Reported measurements

Researchers measured KCl (Fm-3m, rocksalt, 298 K) and found that its thermal conductivity is 0.071 W/(cm K).
Researchers measured B4C (300 K) and found that its thermal conductivity is 0.3 W/(cm K).
Researchers measured ZrO2 (ceramic, sample density 5.48 g/cm3, 1127.2 K) and found that its thermal conductivity is 0.0192 W/(cm K).
When KBr (241 K) is measured, the thermal conductivity is 0.0555 W/(cm K).
Researchers measured V (Im-3m, bcc, 373 K) and found that its thermal conductivity is 0.32 W/(cm K).
When TiO2 (in the basal plane, 293 K) is measured, the thermal conductivity is 0.088 W/(cm K).
Researchers measured W (bcc, 500 K) and found that its thermal conductivity is 1.46 W/(cm K).
When Fe (at least 99.9% pure, 10 K) is measured, the thermal conductivity is 7.05 W/(cm K).
Researchers measured Pt (at least 99.9% pure, 14 K) and found that its thermal conductivity is 9.3 W/(cm K).
Researchers measured Si (high resistivity) and found that its thermal conductivity is 1.45 W/(cm K).
When Bi (194 K) is measured, the thermal conductivity is 0.119 W/(cm K).
Researchers measured Zn (P63/mmc, hcp, along c) and found that its thermal conductivity is 1.24 W/(cm K).